With an energy gap of 3.13 eV, silver aluminium sulfide (AgAlS2) is a wide-gap material. Aluminium selenide (Al2Se3)'s energy gap is around 3.1 eV. What is the energy gap of PdAuScAl? It has none, as it is a metal. ThAl3 has no energy gap: it is a metal.